Measured properties

According to lab measurements, NdCrO3 (Pnma, Cr sublattice) has a Néel temperature of 224 K. In the laboratory, V2O3 (magnetic order lost at structural transition) shows a Néel temperature of 170 K.